Values from experiment

## (La0.925Ba0.075)2CuO4 (orthorhombic)
Measured results
unit cell: a = 3.798 Å

## ErH3 (P63/mmc, hexagonal, 298 K)
Measured results
unit cell: a = 3.621 Å, c = 6.526 Å

## Fe (Im-3m, powder, α, in multiphase product, ammonia at 350 C)
Measured results
unit cell: a = 2.867 Å

## Ba(La0.5Re0.5)O3 ((NH4)3FeF6 type ordered perovskite)
Measured results
unit cell: a = 8.58 Å